Reported measurements

In the laboratory, MgAlPO5 (α, monoclinic, 298 K) shows a unit cell of a = 7.12 Å, b = 10.37 Å, c = 5.45 Å. According to lab measurements, Y5Sn3 (P63/mcm, hexagonal, hP16) has a unit cell of a = 8.9 Å, c = 6.54 Å. In the laboratory, KMgCl3(H2O)6 (carnallite, orthorhombic) shows a unit cell of a = 9.54 Å, b = 16.02 Å, c = 22.52 Å. According to lab measurements, BaTiO3 (perovskite, cubic or pseudocubic perovskite cell; oxygen content given as 3-x) has a unit cell of a = 3.98 Å.